Reported measurements

By experiment, one obtains for Mg10Si3O14(OH)4 (superhydrous phase B, Birch-Murnaghan fit, pressure derivative fixed at 5.8, 300 K) a bulk modulus of 132.2 GPa.
By experiment, one obtains for KBr (isothermal, 225 K) a bulk modulus of 15.4 GPa.
By experiment, one obtains for KCl (adiabatic, 298 K) a bulk modulus of 18.2 GPa.
Measurements on SrS yield a bulk modulus of 58 GPa.